Q: What density has been measured for Au?
A: 19 g/cm³.

Task: give the experimental result for Ag7GeS5I (cubic, calculated from X-ray cell, 298 K).
Answer: density 6 g/cm³

Q: What density has been measured for KF (given as relative density)?
A: 2.5 g/cm³.

Q: What density has been measured for Co0.995Ni0.005 (film, electrodeposited, 298 K)?
A: 8.9 g/cm³.

Task: give the experimental result for Sr6Ta2O11 (face-centered cubic).
Answer: density 5.9 g/cm³

Task: give the experimental result for (ZrO2)0.98(Y2O3)0.02 (ceramic, tetragonal, bulk density of sintered body).
Answer: density 6.1 g/cm³

Q: What density has been measured for RbClO3 (given as specific gravity)?
A: 3.2 g/cm³.

Q: What density has been measured for MgAl2(SO4)4(H2O)22 (P2/m, pickeringite, X-ray density)?
A: 1.8 g/cm³.

Task: give the experimental result for Li4SiO4 (298 K).
Answer: density 2.4 g/cm³

Task: give the experimental result for UO2.30 (Fm-3m, fluorite, U2O5 also present).
Answer: density 11 g/cm³

Task: give the experimental result for CaF2 (194.5 K).
Answer: density 3.2 g/cm³

Task: give the experimental result for PbS2O3 (Pbca).
Answer: density 5.2 g/cm³

Q: What density has been measured for SrS2O6(H2O)4 (P62, hexagonal)?
A: 2.4 g/cm³.

Task: give the experimental result for La (α, dhcp, 293 K).
Answer: density 6.2 g/cm³

Task: give the experimental result for Mg2(CO3)(OH)2(H2O)3 (artinite, measured specific gravity).
Answer: density 2 g/cm³

Q: What density has been measured for Sb (printed as specific gravity)?
A: 6.7 g/cm³.